As measured, NbNiP2 (Pnma, orthorhombic, directly measured density) is found to have a density of 6.25 g/cm³.
SiC (ceramic, 6H, 15R and 3C mixture, hot-pressed, mixed polytypes) was studied experimentally, and its density equals 3.22 g/cm³.
Mg(PO3)2 (amorphous, melt-quenched glass) was studied experimentally, and its density equals 2.43 g/cm³.
Cu3AsS4 (enargite) was studied experimentally, and its density equals 4.37 g/cm³.
As measured, Al2O3 (γ, cubic defect spinel, 293 K) is found to have a density of 3.65 g/cm³.
As measured, Lu (293 K) is found to have a density of 9.839 g/cm³.
NiAl3 was studied experimentally, and its density equals 3.957 g/cm³.
As measured, LiF (thermoluminescent dosimeter material, solid) is found to have a density of 2.64 g/cm³.
CePO4 (monazite) was studied experimentally, and its density equals 5.2 g/cm³.
As measured, Zn(MnO4)2(H2O)6 (298 K) is found to have a density of 2.45 g/cm³.
Mg2Ga (P-62c) was studied experimentally, and its density equals 3.25 g/cm³.
As measured, Co2SiO4 (orthorhombic) is found to have a density of 4.68 g/cm³.
As measured, Ca60Al40 (amorphous, metallic glass) is found to have a density of 1.96 g/cm³.
As measured, Mg2B6O11(H2O)15 (kurnakovite) is found to have a density of 1.85 g/cm³.
As measured, Na (293 K) is found to have a density of 0.9688 g/cm³.
NdB66 (cubic, theoretical density) was studied experimentally, and its density equals 2.63 g/cm³.